Values from experiment

Cr (heat of sublimation at 298 K, 298 K) | measured | cohesive energy 4.12 eV per atom
NbO2 (tetragonal, 0 K) | measured | cohesive energy 6.9272 eV per atom
I2 (enthalpy of atomization at 298 K, 298 K) | measured | cohesive energy 1.1065 eV per atom
Pt (heat of sublimation at 298 K, 298 K) | measured | cohesive energy 5.4 eV per atom
Pt (heat of sublimation) | measured | cohesive energy 5.6 eV per atom
BaO (0 K) | measured | cohesive energy 5.0837 eV per atom
Sc | measured | cohesive energy 3.9 eV per atom
Cu (enthalpy of atomization) | measured | cohesive energy 3.49 eV per atom
Nb (heat of sublimation) | measured | cohesive energy 7.71 eV per atom
Al2Te3 | measured | cohesive energy 3.36 eV per atom
SiC | measured | cohesive energy 6.34 eV per atom
Ne (solid, heat of atomization at melting point) | measured | cohesive energy 0.022 eV per atom
Ti (0 K) | measured | cohesive energy 4.85 eV per atom
Pt (heat of sublimation at 298 K, 298 K) | measured | cohesive energy 5.86 eV per atom
Al | measured | cohesive energy 3.2 eV per atom
V (bcc, sublimation enthalpy, 298 K) | measured | cohesive energy 5.32 eV per atom